{"formula": "Pb6Bi2S9 (aschamalmite)", "source": "experimental", "unit cell": "c = 31.419 Å"}
{"formula": "Rh2NiGe (298 K)", "source": "experimental", "unit cell": "a = 5.888 Å"}
{"formula": "Co(NH3)6(PF6)3", "source": "experimental", "unit cell": "a = 11.68 Å"}
{"formula": "BiFeO3 (perovskite, bulk, pseudocubic perovskite cell)", "source": "experimental", "unit cell": "a = 3.96 Å"}
{"formula": "Sr(ClO3)2", "source": "experimental", "unit cell": "a = 12.535 Å, b = 11.457 Å, c = 7.482 Å"}
{"formula": "Ga0.906Ge0.094N0.938 (film, wurtzite, polycrystalline, sputtered at 400 C, EDS composition)", "source": "experimental", "unit cell": "a = 3.18 Å, c = 5.17 Å"}
{"formula": "HgSn6 (P6/mmm, A_f type)", "source": "experimental", "unit cell": "a = 3.205 Å, c = 2.984 Å"}
{"formula": "SiV3 (Pm-3n, A15, with 0.4% Fe, Mn)", "source": "experimental", "unit cell": "a = 4.723 Å"}
{"formula": "FeSi (P213, B20, 298 K)", "source": "experimental", "unit cell": "a = 4.489 Å"}
{"formula": "Mo0.77N0.23 (film, γ-Mo2N cubic, sputtered on (100) MgO)", "source": "experimental", "unit cell": "a = 4.168 Å"}
{"formula": "Co2MnGe (Fm-3m, film, L2_1 Heusler, 100 nm film, (110) textured, on V seed layer)", "source": "experimental", "unit cell": "a = 5.75 Å"}
{"formula": "Fe0.977Ti0.023 (Im-3m, bcc (A2))", "source": "experimental", "unit cell": "a = 2.871 Å"}